Reported measurements

According to lab measurements, KH2PO4 (at 1152.28 nm, along c) has a refractive index of 1.5. According to lab measurements, MnSiF6(H2O)6 (R-3, at 589 nm, trigonal (I6_1), in the basal plane) has a refractive index of 1.4. According to lab measurements, Pb4(SO4)(CO3)2(OH)2 (at 589 nm, leadhillite, greatest principal value) has a refractive index of 2. In the laboratory, HgS (at 589 nm, cinnabar, along c) shows a refractive index of 3.2. According to lab measurements, Pr2O2(SO4) (at 589 nm, texasite, middle principal value) has a refractive index of 1.9. In the laboratory, SiC (at 1060 nm, 298 K) shows a refractive index of 2.6. In the laboratory, KNO3 (at 527 nm, orthorhombic, least principal value) shows a refractive index of 1.3. According to lab measurements, Ba6Ca6Mg(CO3)13 (at 589 nm, benstonite, along c) has a refractive index of 1.5.